## Dy3Al5O12
Experimental results
magnetic order: antiferromagnetic

## DyNi2B2C (simple collinear spin structure)
Experimental results
magnetic order: antiferromagnetic

## Fe2O3 (hematite, canted spins, weak net moment)
Experimental results
magnetic order: antiferromagnetic

## Mn5Si3 (at low temperatures)
Experimental results
magnetic order: antiferromagnetic

## FeTiO3 (ilmenite, at low temperature)
Experimental results
magnetic order: antiferromagnetic

## CeAl2 (Fd-3m, C15, tentative, possible Kondo system)
Experimental results
magnetic order: antiferromagnetic

## NiPt (fcc, atomically disordered)
Experimental results
magnetic order: ferromagnetic

## EuCu2Ge2
Experimental results
magnetic order: antiferromagnetic

## Sr2CrO4 (powder)
Experimental results
magnetic order: antiferromagnetic

## BiMn2O5
Experimental results
magnetic order: antiferromagnetic

## FeS (NiAs type)
Experimental results
magnetic order: antiferromagnetic

## NaFeF3 (G-type)
Experimental results
magnetic order: antiferromagnetic

## CeRu2Si1.5Ge0.5
Experimental results
magnetic order: antiferromagnetic

## Tb (base-plane, moments along b)
Experimental results
magnetic order: ferromagnetic

## ThU2S5
Experimental results
magnetic order: antiferromagnetic

## FeF3 (Fd-3m, pyrochlore)
Experimental results
magnetic order: antiferromagnetic